Laboratory data

formula & method & formation enthalpy [kJ/mol] \\
\hline
ErCl3 (298 K) & experiment & -998.7 \\
Mg2SiO4 (forsterite, 298 K) & experiment & -2174 \\
Na2SiO3 (298.15 K) & experiment & -1561.4 \\
ZrI4 & experiment & -489.9 \\
NiBi (hexagonal, 298 K) & experiment & -7.7 \\
SiO2 (α-quartz, 298 K) & experiment & -911.5 \\
ZnO (298 K) & experiment & -349 \\
Fe2O3 (R-3c, hematite, 298 K) & experiment & -824.4 \\
CaSO3(H2O)2 (298 K) & experiment & -1762.3 \\
TaC & experiment & -144 \\
DyCl3 (298 K) & experiment & -1000 \\
P (red, 298 K) & experiment & -18.4 \\